LuRuB₂ has a band gap of 0 eV. It is a metal.

B₄Ru₄Sc is a metallic conductor, and has no band gap.